Experimental results

As measured, SiO2 (amorphous, at 1 MHz, commercial fused silica, 99.5% SiO2, 293 K) is found to have a static permittivity of 3.8.
SiC (15R, in the basal plane, 300 K) was studied experimentally, and its static permittivity equals 9.66.
CaCO3 (calcite, in the basal plane) was studied experimentally, and its static permittivity equals 8.48.
KBr (Fm-3m, B1, at 100 Hz to 10 GHz) was studied experimentally, and its static permittivity equals 4.9.
As measured, BaTiO3 (unclamped, at 100 kHz, along c, 298 K) is found to have a static permittivity of 150.
PbCO3 (cerussite, at 75 cm wavelength (400 MHz), along b) was studied experimentally, and its static permittivity equals 23.2.
BaTiO3 (ferroelectric perovskite, 4mm, clamped (constant strain), along c) was studied experimentally, and its static permittivity equals 100.
BaMgF4 (clamped, along a) was studied experimentally, and its static permittivity equals 14.
As measured, NaNO3 (293 K) is found to have a static permittivity of 5.2.
AlN (ceramic, typical sintered substrate with sintering additives) was studied experimentally, and its static permittivity equals 8.9.
TiO2 (at 100 kHz, in the basal plane, 298 K) was studied experimentally, and its static permittivity equals 86.
Ba0.56Sr0.44TiO3 (film, at 1 MHz, MIS diode on oxidized Si) was studied experimentally, and its static permittivity equals 220.
As measured, Sr3ZnNb2O9 (ceramic, hexagonally ordered perovskite, microwave frequency) is found to have a static permittivity of 40.
As measured, KNO3 (at 200 kHz, 293 K) is found to have a static permittivity of 4.37.
As measured, Ba(Y0.5Nb0.5)O3 (ceramic, microwave) is found to have a static permittivity of 37.
As measured, NiWO4 (eps11, 5 to 500 kHz, along a, 298 K) is found to have a static permittivity of 17.4.